- Mn4N (corner site, for Mn): ordered moment (measured) 3.9 μB
- TbP (NaCl type, low temperature, for Tb): ordered moment (measured) 6.2 μB
- Fe2Te3O9 (helical structure, plane normal along c, for Fe): ordered moment (measured) 4.6 μB
- Mn4N (ε, Mn I site, for Mn, 77 K): ordered moment (measured) 3.85 μB
- ErMn2Si2 (for Er): ordered moment (measured) 8.9 μB
- CoAl0.5Fe1.5O4 (Fd-3m, powder, spinel, Fe3+ on octahedral B site, for Fe, 295 K): ordered moment (measured) 3.81 μB
- Cr (bcc, for Cr): ordered moment (measured) 0.5 μB
- Ni2MnGa (tetragonal martensite, extrapolated to 0 K by fit, for Ni): ordered moment (measured) 0.36 μB
- Y2Fe14B (Fe1 site, for Fe, 4.2 K): ordered moment (measured) 2.15 μB
- NpSn3 (Pm-3m, AuCu3 type, from Mössbauer effect, not neutrons, for Np): ordered moment (measured) 0.29 μB
- Fe0.5Ni0.5 (disordered, for Ni, 300 K): ordered moment (measured) 0.78 μB
- Cr2TeO6 (tetragonal, for Cr): ordered moment (measured) 2.5 μB
- CoCl2 (rhombohedral, for Co): ordered moment (measured) 3.1 μB
- TmMnO3 (P63cm, hexagonal, for Mn, 4.2 K): ordered moment (measured) 3.8 μB
- Y(Mn0.4Fe0.6)12 (I4/mmm, 8j site, average over Mn and Fe, for Mn/Fe, 78 K): ordered moment (measured) 1.07 μB
- TbCo2Ge2 (I4/mmm, polycrystal, refined with no Co order, for Tb, along c, 4.2 K): ordered moment (measured) 8.84 μB
- Cr2O3 (for Cr): ordered moment (measured) 2.8 μB
- CeRh2Si2 (for Ce, along c): ordered moment (measured) 1.5 μB
- UN (for U): ordered moment (measured) 0.75 μB
- HoAlGa (P6/mmm, AlB2 type, for Ho): ordered moment (measured) 8.2 μB
- Mn (γ, antiferromagnetic state, for Mn): ordered moment (measured) 2.3 μB
- YCoFe3B (6i site, for Co, 300 K): ordered moment (measured) 0.6 μB
- MnS (β, cubic, for Mn, 4.7 K): ordered moment (measured) 5 μB
- Fe2O3 (R-3c, hematite, for Fe): ordered moment (measured) 4.64 μB